Reported measurements

Experiment gives ZnO (film, 1.1e+21 carriers per cm³, onset of eps2, n-type, Ga-doped, 1 at.% Ga in sputtering target, spectroscopic ellipsometry, 298 K) an optical gap of 3.5 eV.

Experiment gives (K3I)SmB12(GaS4)3 (P6322, diffuse reflectance) an optical gap of 2.4 eV.